Measured properties

By experiment, one obtains for MnFe2O4 (Fd-3m, ceramic, spinel, fired at 1200 C in O2, oxidizing) a unit cell of a = 8.501 Å.